Measured properties

compound, source, stacking-fault energy [J/m²]
"Pd0.6Ag0.4 (intrinsic fault, 298 K)", lab-measured, 0.125
Ag (298 K), lab-measured, 0.022
Pd (fcc), lab-measured, 0.18
"Cu0.91Ge0.09 (intrinsic fault, 298 K)", lab-measured, 0.004
"GaN (powder, 2H, basal plane, approximate, from partial dislocation separation of 3-8 nm)", lab-measured, 0.02
Cd (intrinsic), lab-measured, 0.175
"InP (F-43m, zincblende)", lab-measured, 0.018